Experiments find that Na0.46Bi0.46Ca0.08Ti0.92Hf0.08O3 (ceramic) has a breakdown field of 140 kV/cm. Experiment gives Ba0.7Bi0.3Ti0.7Sc0.3O3 (ceramic) a breakdown field of 730 kV/cm. Experiments find that BN (film, 0.5 um film deposited on Mo at 1400 C, 298 K) has a breakdown field of 1970 kV/cm. Experiments find that SiO2 (amorphous, intrinsic dielectric strength, fused silica, 298 K) has a breakdown field of 5000 kV/cm. Experiment gives Pb0.92La0.08Zr0.52Ti0.48O3 (film, relaxor thin film, PLZT 8/52/48) a breakdown field of 2180 kV/cm. Experiments find that Ba0.3Sr0.7TiO3 (ceramic, conventionally sintered) has a breakdown field of 140 kV/cm. Experiments find that AlN (typical substrate material) has a breakdown field of 155 kV/cm. Experiments find that Al2O3 (R-3c, sapphire) has a breakdown field of 480 kV/cm. Experiment gives SrTiO3 (film, on La0.67Sr0.33MnO3, Au top electrode, positive field) a breakdown field of 6800 kV/cm. Experiments find that Bi1.5Zn0.9Nb1.35Ta0.15O6.9 (film, cubic pyrochlore, at 10 kHz) has a breakdown field of 6100 kV/cm. Experiment gives Pb(Mg0.3Nb0.6Ti0.1)O3 (film, 750 nm thick) a breakdown field of 2620 kV/cm. Experiment gives BN (film, 0.5 um film deposited on Mo at 1400 C, 448 K) a breakdown field of 1340 kV/cm.